Measured properties

## Mg2SiO4 (β, Hashin-Shtrikman average of single-crystal moduli, 298 K)
Measured results
shear modulus: 112 GPa

## CaO (isotropic average, 600 K)
Measured results
shear modulus: 76.22 GPa

## BeO (ceramic, 99.5% BeO, specific gravity 2.88)
Measured results
shear modulus: 131 GPa

## Si (unrelaxed, resolved on {111}<110> slip system)
Measured results
shear modulus: 60.4 GPa

## Au (minimum over directions, along [111])
Measured results
shear modulus: 17.65 GPa

## SiO2 (amorphous)
Measured results
shear modulus: 32.4 GPa

## Mg (298 K)
Measured results
shear modulus: 16.5 GPa

## Fe (α, along [111])
Measured results
shear modulus: 59.8 GPa

## (Mg0.85Fe0.11)2SiH0.16O4 (Fd-3m, hydrous ringwoodite (γ), hydrous, 1.0 wt% H2O, Voigt-Reuss-Hill average, 298 K)
Measured results
shear modulus: 103 GPa

## Ag (apparently single-crystal C44, not polycrystal average)
Measured results
shear modulus: 44 GPa

## Pt (polycrystal, annealed, commercial purity)
Measured results
shear modulus: 61 GPa

## Er (P63/mmc, hcp)
Measured results
shear modulus: 29.6 GPa